{"formula": "DyGaO3 (orthorhombic)", "source": "lab-measured", "magnetic order": "antiferromagnetic"}
{"formula": "Eu (Im-3m, bcc, helical)", "source": "lab-measured", "magnetic order": "antiferromagnetic"}
{"formula": "CeRhGe2", "source": "lab-measured", "magnetic order": "antiferromagnetic"}
{"formula": "CeVO3 (Pnma, GdFeO3-type perovskite, C-type spin order of V)", "source": "lab-measured", "magnetic order": "antiferromagnetic"}
{"formula": "Nd2Co12P7 (P-6, Zr2Fe12P7 type, ferromagnetic at 75-135 K, ferrimagnetic-like below 30 K, 2 K)", "source": "lab-measured", "magnetic order": "antiferromagnetic"}
{"formula": "CaMnBi2", "source": "lab-measured", "magnetic order": "antiferromagnetic"}
{"formula": "Ce2Fe14BH3.7 (P42/mnm)", "source": "lab-measured", "magnetic order": "ferromagnetic"}
{"formula": "PtMn3", "source": "lab-measured", "magnetic order": "antiferromagnetic"}
{"formula": "Er3Ga5O12 (garnet)", "source": "lab-measured", "magnetic order": "antiferromagnetic"}
{"formula": "MnBi (α (LTP))", "source": "lab-measured", "magnetic order": "ferromagnetic"}
{"formula": "Zn0.98V0.02O (powder, observed at room temperature, 298 K)", "source": "lab-measured", "magnetic order": "ferromagnetic"}
{"formula": "MnAu2 (polycrystal, metamagnetic, ferromagnetic in strong fields)", "source": "lab-measured", "magnetic order": "antiferromagnetic"}
{"formula": "Au2Mn (helical, in low fields)", "source": "lab-measured", "magnetic order": "antiferromagnetic"}
{"formula": "Fe (bcc (alpha))", "source": "lab-measured", "magnetic order": "ferromagnetic"}
{"formula": "Mn0.9Cu0.1 (γ (tetragonal))", "source": "lab-measured", "magnetic order": "antiferromagnetic"}
{"formula": "HoN (NaCl type)", "source": "lab-measured", "magnetic order": "ferromagnetic"}
{"formula": "Ni0.802Cu0.198 (4.2 K)", "source": "lab-measured", "magnetic order": "ferromagnetic"}
{"formula": "CrSb (P63/mmc, NiAs type)", "source": "lab-measured", "magnetic order": "antiferromagnetic"}
{"formula": "Mn0.54Ti0.41O (Fm-3m, ceramic, NaCl type)", "source": "lab-measured", "magnetic order": "antiferromagnetic"}
{"formula": "Li2VOSiO4 (collinear order)", "source": "lab-measured", "magnetic order": "antiferromagnetic"}
{"formula": "DyBa2Fe3O8 (P4/mmm, G-type, Fe sublattice)", "source": "lab-measured", "magnetic order": "antiferromagnetic"}
{"formula": "MnAu2 (body-centered tetragonal, helical spin structure)", "source": "lab-measured", "magnetic order": "antiferromagnetic"}
{"formula": "UOSe (P4/nmm, PbFCl type)", "source": "lab-measured", "magnetic order": "antiferromagnetic"}
{"formula": "MnSe (Fm-3m, α, B1)", "source": "lab-measured", "magnetic order": "antiferromagnetic"}